Experimental results

compound	bond length (measured) [Å]
CuBiS2 (Pnma, emplectite, shortest, for Bi-S)	2.5
BaPt4Ge12 (Im-3, filled skutterudite, for Pt-Ge)	2.5
CrCl2 (rutile type, the four equal bonds of the octahedron, for Cr-Cl)	2.4
CoCl2 (CdX2 type, for Co-Cl)	2.5
NbCl4 (metal-metal bonded pair, for Nb-Nb)	3.1
Ag2O (for Ag-O)	2
CdCe (CsCl type, for Cd-Ce)	3.4
Mg2SiO4 (Pnma, forsterite, mean over SiO4 tetrahedron, for Si-O)	1.6
TeF4 (P212121, orthorhombic, shortest of five distances, terminal F, for Te-F)	1.8
Ba5Si4O12(OH)2 (P4/mnc, Ba(1) site, shortest, for Ba-O)	2.7
CsI (compared with melt, for Cs-I)	3.9
Rh(H2PO4)2(H2O) (for Rh-Rh)	2.5
KNbO3 (Pm-3m, perovskite, for K-O)	2.8
Co(OH)Br (Pbca, β-Zn(OH)Cl type, shortest of several distances, for Co-O)	2.1
Cd0.74Zn1.76Fe(P2O7)2 (C2221, mean of five, mixed Cd2/Zn2 site, for Cd/Zn-O)	2.2
Mg3TeO6 (R-3, Te(1) site, for Te-O)	1.9
SrAl2B2O7 (average over the Sr coordination shell, for Sr-O)	2.6
Li (Im-3m, bcc, for Li-Li)	3
SiF4 (I-43m, for Si-F, 128 K)	1.6
La2O3 (La2O3 type, mean M-O distance, for La-O)	2.5
CaFeSi2O6 (C2/c, hedenbergite, mean over eight M2-O distances, synthetic, for Ca-O)	2.5
Kr (solid, for Kr-Kr, 82 K)	4
Tl0.95Ba2Nd0.5Ca0.5Cu2O6.86 (apical Tl-O(2), for Tl-O)	2.1
NSSbF6 (Pbca, for Sb-F, 293 K)	1.9